{"formula": "ZnO (along c)", "source": "experimental", "longitudinal speed of sound [m/s]": 6400}
{"formula": "BaAg2SnSe4", "source": "experimental", "longitudinal speed of sound [m/s]": 2736}
{"formula": "Ag (polycrystal)", "source": "experimental", "longitudinal speed of sound [m/s]": 3690}
{"formula": "Al2O3 (ceramic, sample density 3.80 g/cm3)", "source": "experimental", "longitudinal speed of sound [m/s]": 10750}
{"formula": "C (diamond, natural diamond, along [110])", "source": "experimental", "longitudinal speed of sound [m/s]": 18200}
{"formula": "SiO2 (amorphous, from leaky creeping wave, 10 MHz, 293 K)", "source": "experimental", "longitudinal speed of sound [m/s]": 5863}
{"formula": "Zn4Si2O7(OH)2(H2O) (hemimorphite, near a-c plane; along = direction cosines, along [0.418,0.014,-0.908], 298 K)", "source": "experimental", "longitudinal speed of sound [m/s]": 5873}
{"formula": "CdS (hexagonal, class 6mm, piezoelectrically stiffened, along c)", "source": "experimental", "longitudinal speed of sound [m/s]": 4500}
{"formula": "Be (isotropic, derived from tabulated elastic moduli)", "source": "experimental", "longitudinal speed of sound [m/s]": 12890}
{"formula": "BN (F-43m, zincblende, orientational average)", "source": "experimental", "longitudinal speed of sound [m/s]": 16420}
{"formula": "CdS (hexagonal, point group 6mm, extensional mode)", "source": "experimental", "longitudinal speed of sound [m/s]": 4500}
{"formula": "Pb (approximate typical value, 298 K)", "source": "experimental", "longitudinal speed of sound [m/s]": 2200}
{"formula": "Bi6Cu2Se3BrO6 (polycrystal)", "source": "experimental", "longitudinal speed of sound [m/s]": 3131}
{"formula": "BiCuSeO", "source": "experimental", "longitudinal speed of sound [m/s]": 3290}
{"formula": "ZnO (film, oriented film)", "source": "experimental", "longitudinal speed of sound [m/s]": 6400}
{"formula": "Al2O3 (R-3c, sapphire, along c)", "source": "experimental", "longitudinal speed of sound [m/s]": 11100}
{"formula": "Fe (electrolytic iron, 298 K)", "source": "experimental", "longitudinal speed of sound [m/s]": 5900}
{"formula": "Ti2SC (polycrystal)", "source": "experimental", "longitudinal speed of sound [m/s]": 8200}
{"formula": "Si (cubic)", "source": "experimental", "longitudinal speed of sound [m/s]": 9101}
{"formula": "Pt (polycrystal, 293 K)", "source": "experimental", "longitudinal speed of sound [m/s]": 3988}
{"formula": "H2O (ice, polar ice sheet, maximum density, 253 K)", "source": "experimental", "longitudinal speed of sound [m/s]": 3840}
{"formula": "B4C (R-3m, rhombohedral, nominally B4C, 300 K)", "source": "experimental", "longitudinal speed of sound [m/s]": 13780}
{"formula": "LiIO3 (Z-cut, thickness mode, along c)", "source": "experimental", "longitudinal speed of sound [m/s]": 4130}
{"formula": "W", "source": "experimental", "longitudinal speed of sound [m/s]": 5410}
{"formula": "Pb0.98Mn0.02Te", "source": "experimental", "longitudinal speed of sound [m/s]": 2782}
{"formula": "Zn4Si2O7(OH)2(H2O) (hemimorphite, near a-c plane; along = direction cosines, along [-0.355,-0.004,-0.935], 298 K)", "source": "experimental", "longitudinal speed of sound [m/s]": 5851}
{"formula": "Al2O3 (ceramic, sintered, typical value)", "source": "experimental", "longitudinal speed of sound [m/s]": 10600}
{"formula": "Zn3P2 (polycrystal)", "source": "experimental", "longitudinal speed of sound [m/s]": 5181}
{"formula": "SiO2 (amorphous, isotropic, derived from tabulated elastic moduli)", "source": "experimental", "longitudinal speed of sound [m/s]": 6005}
{"formula": "Ti3SiC2", "source": "experimental", "longitudinal speed of sound [m/s]": 9000}
{"formula": "Ni (isotropic, derived from tabulated elastic moduli)", "source": "experimental", "longitudinal speed of sound [m/s]": 5814}
{"formula": "Al55Li35.8Cu9.2 (icosahedral quasicrystal)", "source": "experimental", "longitudinal speed of sound [m/s]": 6400}